Reported measurements

## AlN (ceramic, at 1 MHz, commercial sintered grade)
Measured results
static permittivity: 8.8

## KH2PO4 (in the basal plane)
Measured results
static permittivity: 43.7

## SmTaTi0.7Zr0.3O6 (ceramic, microwave frequency)
Measured results
static permittivity: 31.1

## Ba0.78Ca0.13Pb0.09TiO3 (ceramic)
Measured results
static permittivity: 450

## La0.6933Ti0.92Al0.08O3 (ceramic, at 4.8 GHz)
Measured results
static permittivity: 66.9

## RbH2AsO4 (constant strain (clamped), in the basal plane)
Measured results
static permittivity: 39

## Ba0.995La0.005TiO3 (ceramic, 298 K)
Measured results
static permittivity: 8000

## Ba2NaNb5O15 (constant strain (clamped), at 20-100 MHz, along c)
Measured results
static permittivity: 29.5

## KBr (Fm-3m, NaCl structure, 200 K)
Measured results
static permittivity: 4.78

## ZnO
Measured results
static permittivity: 8.33

## Si3N4 (amorphous, film)
Measured results
static permittivity: 7.6

## LiTaO3 (along c, 298 K)
Measured results
static permittivity: 45

## SiO2 (at 30 MHz, along c, 290 to 295 K)
Measured results
static permittivity: 4.27

## Nd(Mg0.5Ti0.5)O3 (ceramic, at 10 GHz)
Measured results
static permittivity: 28

## Nd2Ba0.5Ca0.5ZnO5 (ceramic, at microwave frequency)
Measured results
static permittivity: 26.4

## GaN
Measured results
static permittivity: 9.8

## AlN (ceramic, commercial substrate, at MHz frequency)
Measured results
static permittivity: 8.8

## K0.45Na0.55NbO3 (ceramic, eps11, perpendicular to poling, constant strain (clamped), 298 K)
Measured results
static permittivity: 205

## Ba10Co0.25Ta7.9O30 (ceramic, at microwave frequency)
Measured results
static permittivity: 29.7

## Al2O3 (ceramic, 99.5% alumina, approximate value)
Measured results
static permittivity: 9.6

## LiNbO3 (ferroelectric, 3m, unclamped (constant stress), along c)
Measured results
static permittivity: 32

## Pb0.85Sn0.15Ti0.95Mn0.05O3 (ceramic, tetragonal perovskite, eps33 at constant stress, poled ceramic)
Measured results
static permittivity: 137

## Ta2O5 (film, electrolytic capacitor dielectric)
Measured results
static permittivity: 25

## Hg0.7Cd0.3Te
Measured results
static permittivity: 18